Measured properties

In the laboratory, Ce (fcc, 298 K) shows a heat capacity of 24.6 J/(mol K).

In the laboratory, Co (P63/mmc, hcp, 298 K) shows a heat capacity of 24.4 J/(mol K).

In the laboratory, Mn (cubic, 293 K) shows a heat capacity of 26.3 J/(mol K).

In the laboratory, NaCl (rock salt, 286 to 318 K) shows a heat capacity of 53.6 J/(mol K).

According to lab measurements, Er (293 K) has a heat capacity of 28.7 J/(mol K).

In the laboratory, Ni (polycrystal, 99.99% pure, annealed, 273 to 373 K) shows a heat capacity of 27 J/(mol K).

According to lab measurements, Pt (polycrystal, annealed, 296 K) has a heat capacity of 25.4 J/(mol K).

In the laboratory, Yb (α, 298 K) shows a heat capacity of 26.7 J/(mol K).